Experimental results

formula	thermal conductivity (measured) [W/(m K)]
CeS1.33 (ceramic, lattice part, sintered, 1300 K)	0.8
Ge (polycrystal, 298 K)	54.2
Bi2Te3 (polycrystal, total, n-type, sample 2, 300 K)	0.8
C (Fd-3m, diamond, type IIa diamond, 300 K)	2320
ReSi2 (293 K)	18.9
SiC (ceramic, circuit-board substrate)	270
W (commercially pure metal, 293 K)	174
Ga (along b, 298 K)	88.3
Al2O3 (ceramic, sintered corundum, 1173 K)	5.44
CoGe1.5Te1.5 (R-3, polycrystal, ordered skutterudite, lattice part, 298 K)	5.25
Mo (99.84% pure, 373 K)	138
Ni0.78Cr0.22 (873 K)	22.562